Reported measurements

Researchers measured KCl (Fm-3m, NaCl structure, 290 K) and found that its linear thermal expansion coefficient is 36.8 10⁻⁶/K.